C (Fd-3m, diamond, along [100]) | experimental | longitudinal speed of sound 17.6 km/s